- U2MnN3 (Immm): density (lab-measured) 12.587 g/cm³
- Ac2S3 (bcc): density (lab-measured) 6.75 g/cm³
- Pb2(TeO3)(SO4) (adanite, monoclinic, calculated from X-ray cell): density (lab-measured) 6.596 g/cm³
- SiO2 (amorphous, silica glass): density (lab-measured) 2.2 g/cm³
- NH4Cl (Pm-3m, CsCl type): density (lab-measured) 1.531 g/cm³
- RbHSO4 (Cmme, orthorhombic): density (lab-measured) 2.892 g/cm³
- Cu3Se2 (umangite): density (lab-measured) 6.604 g/cm³
- Al2SiO5 (kyanite, 298 K): density (lab-measured) 3.66 g/cm³
- Co3S4 (linneite): density (lab-measured) 4.86 g/cm³
- Cd (given as relative density): density (lab-measured) 8.65 g/cm³
- Mn (293 K): density (lab-measured) 7.44 g/cm³
- Os (hcp, 298 K): density (lab-measured) 22.48 g/cm³
- FeO(OH) (goethite, printed as specific gravity): density (lab-measured) 4.3 g/cm³
- NpH3 (trigonal): density (lab-measured) 9.64 g/cm³
- KAlSi3O8 (sanidine (monoclinic, disordered), 293 K): density (lab-measured) 2.57 g/cm³
- Cd (P63/mmc, hcp, 298 K): density (lab-measured) 8.642 g/cm³